Experiments find that Ba3.9Nd9.4Ti18O54 (ceramic, microwave frequency, hot-pressed) has a static permittivity of 88.
Experiment gives BaTiO3 (ceramic, tetragonal, at 1 kHz, grain size 0.46 um, loss tangent 0.27, 298 K) a static permittivity of 1306.
Experiments find that Al2O3 (ceramic, 99% alumina, at 1 MHz, 298 K) has a static permittivity of 9.95.
Experiments find that Na0.5Bi4.5Ti4O15 (at 1 kHz, with 0.5 wt% CeO2 added) has a static permittivity of 146.
Experiment gives SiO2 (quartz, along x) a static permittivity of 4.58.
Experiments find that Bi0.5Pb0.5Sm0.025Fe0.475Ti0.5O3 (ceramic, tetragonal perovskite, at 10 kHz, 298 K) has a static permittivity of 438.21.
Experiment gives SiO2 (amorphous, film, thermally grown oxide on Si) a static permittivity of 3.9.
Experiments find that (Ba0.7Sr0.3)0.995Nd0.005Ti0.99Mn0.01O3 (ceramic, tetragonal, at 1 kHz) has a static permittivity of 1876.
Experiment gives TiO2 (ceramic, 298 K) a static permittivity of 85.
Experiment gives Si (high resistivity, approximate, microwave) a static permittivity of 12.
Experiment gives PbTiO3 (ceramic, approximate; poled, along poling axis, constant stress (free)) a static permittivity of 150.
Experiments find that Na0.5K0.5NbO3 (film, perovskite, at 1 kHz, 1.3 um film on SiO2/Si(001)) has a static permittivity of 114.